CrI2 by measurement -> heat of fusion 46 kJ/mol
AsF5 by measurement -> heat of fusion 11.46 kJ/mol
CaMgSi2O6 (diopside) by measurement -> heat of fusion 137.3 kJ/mol
K (cubic) by measurement -> heat of fusion 2.33 kJ/mol
SmF3 by measurement -> heat of fusion 52.43 kJ/mol
CrBr2 by measurement -> heat of fusion 45 kJ/mol
NaBF4 by measurement -> heat of fusion 13.6 kJ/mol
Bi2S3 (Pnma) by measurement -> heat of fusion 79.4 kJ/mol